Reported measurements

PbO was studied experimentally, and its melting point equals 883 °C.
As measured, PbO (β) is found to have a melting point of 886 °C.
As measured, F2 (solid) is found to have a melting point of -219.8 °C.
As measured, Y2Cu2O5 (incongruent, in air, approximate) is found to have a melting point of 1122 °C.
Sn (IPTS-68 scale) was studied experimentally, and its melting point equals 231.97 °C.
As measured, SrCl2 is found to have a melting point of 863 °C.
ICN (triple point, at 132.1 kPa) was studied experimentally, and its melting point equals 148 °C.
Ta2C (incongruent) was studied experimentally, and its melting point equals 3400 °C.
As measured, Na2ZrSiO5 (incongruent) is found to have a melting point of 1477 °C.
Ag9As (huntilite, incongruent) was studied experimentally, and its melting point equals 595 °C.
NaTe3 was studied experimentally, and its melting point equals 455 °C.
As measured, Pt0.848Ir0.152 (Pt-15 wt% Ir) is found to have a melting point of 1820 °C.
Nb3Sn (Pm-3n, β-W structure, incongruent (peritectic)) was studied experimentally, and its melting point equals 2130 °C.
As measured, Ag (ccp) is found to have a melting point of 961.78 °C.
Ag2CdSnSe4 (orthorhombic, incongruent) was studied experimentally, and its melting point equals 635 °C.
As measured, Co2U is found to have a melting point of 1170 °C.